Laboratory data

According to lab measurements, LiYF4 (7.5% Yb-doped) has a refractive index of 1.5.
According to lab measurements, KHSO4 (at 589 nm, middle principal value) has a refractive index of 1.5.
In the laboratory, (NH4)2Mn(SO4)2(H2O)6 (at 589.3 nm, greatest principal value, 298 K) shows a refractive index of 1.5.
In the laboratory, NaF (visible spectrum) shows a refractive index of 1.3.
In the laboratory, Ca7(SiO4)3F1.4(OH)0.6 (Pnma, at 589 nm, fluorchegemite, greatest principal value) shows a refractive index of 1.6.
In the laboratory, NH4PO3 (at 589 nm, monoclinic, greatest principal value) shows a refractive index of 1.5.
In the laboratory, ZrSiO4 (at 589 nm, zircon (high type), in the basal plane) shows a refractive index of 1.9.
In the laboratory, ZnS (at 500 nm, hexagonal, in the basal plane) shows a refractive index of 2.4.
According to lab measurements, Sb2O5 (at 589 nm) has a refractive index of 2.
According to lab measurements, KRh(NH3)2(NO2)4(H2O)0.5 (at 589 nm, triclinic, middle principal value) has a refractive index of 1.7.
In the laboratory, RbAl(SeO4)2(H2O)12 (at 589 nm) shows a refractive index of 1.5.
According to lab measurements, LiAlSi2O6 (at 589 nm, spodumene, natural gem, greatest principal value) has a refractive index of 1.7.